## Mg0.914Fe0.076Al1.999O4 (Fd-3m, spinel, vs room-temperature alpha-iron; Fe2+, smaller-splitting doublet; quenched from 1000 C, for Fe, 240 K)
Experimental results
isomer shift: 0.99 mm/s

## SnHPO3 (relative to α-Sn, for Sn)
Experimental results
isomer shift: 1.1 mm/s

## Rh2MnGe (Fm-3m, L2_1 Heusler, relative to CaSnO3; 2 at% Sn substituted at Ge site, for Sn, 295 K)
Experimental results
isomer shift: 1.41 mm/s

## Ge0.17Te0.83 (amorphous, film, relative to 125Sb in Cu source, as-sputtered, for Te)
Experimental results
isomer shift: 0.42 mm/s

## FeTe1.50 (powder, doublet I, relative to Co57 in Pd source, for Fe, 298 K)
Experimental results
isomer shift: 0.34 mm/s

## CuFeS2 (chalcopyrite, relative to metallic iron at 300 K, for Fe, 300 K)
Experimental results
isomer shift: 0.247 mm/s

## NaI (127I, relative to ZnTe, for I)
Experimental results
isomer shift: 0.14 mm/s

## Mg0.914Fe0.076Al1.999O4 (Fd-3m, spinel, vs room-temperature alpha-iron; Fe2+, larger-splitting doublet; quenched from 1000 C, for Fe, 240 K)
Experimental results
isomer shift: 0.99 mm/s